compound & method & formation enthalpy [kJ/mol] \\
\hline
SiO2 (tridymite α) & experiment & -910.1 \\
NaIO4 (298 K) & experiment & -429 \\
NiS (298 K) & experiment & -92.88 \\
PuF6 (derived from reaction data, 298 K) & experiment & -1861.3 \\
MoO2 & experiment & -556 \\
KAg(CN)2 & experiment & -16 \\
Hg2SO4 (298 K) & experiment & -743.09 \\
Ti2O3 (s-A, 298 K) & experiment & -1520.8 \\
BeF2 (298 K) & experiment & -1027 \\
BeO (298 K) & experiment & -599 \\
PrO2 & experiment & -959.8 \\
AlP (F-43m, zincblende, 298.15 K) & experiment & -164.4 \\
KAl3Si3O10(OH)2 (muscovite (ordered), 298 K) & experiment & -5990 \\
Fe2O3 (R-3c, hematite, 298 K) & experiment & -830.5 \\
CsAl(SO4)2(H2O)12 (298 K) & experiment & -6064.7 \\
SO3 (monoclinic α, 298 K) & experiment & -455 \\